Experimental results

Experiments find that Pb0.99Mo0.01Zr0.52Ti0.47O3 (ceramic, sintered in air, poled at 4 MV/m) has a piezoelectric coefficient d31 of -62 pC/N. Experiments find that Pb(Zr0.54Ti0.46)O3 (ceramic, perovskite, poled ceramic, 298 K) has a piezoelectric coefficient d31 of -60.2 pC/N. Experiment gives Pb0.85Ca0.07Sr0.08Ti0.92Fe0.08O3 (ceramic, poled at 6 kV/mm) a piezoelectric coefficient d31 of -10 pC/N. Experiments find that LiTaO3 (trigonal (3m)) has a piezoelectric coefficient d31 of -3 pC/N. Experiments find that BaTiO3 (ceramic, poled ceramic) has a piezoelectric coefficient d31 of -78.4 pC/N. Experiment gives Na0.5K0.5NbO3 (ceramic, poled, low signal, 298 K) a piezoelectric coefficient d31 of -51 pC/N. Experiment gives BaTiO3 (ceramic, poled ceramic) a piezoelectric coefficient d31 of -79.1 pC/N. Experiment gives LiTaO3 (trigonal (3m)) a piezoelectric coefficient d31 of -2 pC/N.